Task: give the experimental result for KCa2Nb3O10 (powder, orthorhombic layered perovskite).
Answer: unit cell a = 3.872 Å, b = 3.852 Å, c = 29.495 Å

Q: What unit cell has been measured for Mn5Ge3 (P63/mcm, Mn5Si3 type)?
A: a = 7.184 Å, c = 5.053 Å.

Task: give the experimental result for K2SrFe(NO2)6 (J2_1 or related).
Answer: unit cell a = 10.32 Å

Q: What unit cell has been measured for Li2O (Fm-3m, room temperature or extrapolated to static limit)?
A: a = 4.57 Å.

Q: What unit cell has been measured for In0.21Co4Sb12 (filled skutterudite, 100 K)?
A: a = 9.044 Å.

Q: What unit cell has been measured for BeAl2O4 (alexandrite, Cr-doped)?
A: a = 9.4 Å, b = 5.48 Å, c = 4.42 Å.

Q: What unit cell has been measured for Nd2O2SO4 (powder, orthorhombic)?
A: b = 4.066 Å.

Q: What unit cell has been measured for NaB5O6(OH)4(H2O)3 (sborgite)?
A: a = 11.119 Å, b = 16.474 Å, c = 13.576 Å.